BaOs4Sb12 has a band gap of 0 eV. It is a metal.

What is the band gap of NdOs4Sb12? It has none, as it is a metal.

What is the band gap of OsSi2? It is 1.4 eV.

OsAs2 possesses a band gap of 0.9 eV.